Experimental results

According to lab measurements, AlAs ((001) face, GaAs grown on AlAs, no interlayer, with GaAs, GaAs's edge is higher, 298 K) has a size of the valence band offset of 0.46 eV.
In the laboratory, Al2O3 (film, ALD film, with GaN, GaN's edge is higher) shows a size of the valence band offset of 1.2 eV.